Experimental results

- CaF2 (fluorite, 298.15 K): formation enthalpy (measured) -1220 kJ/mol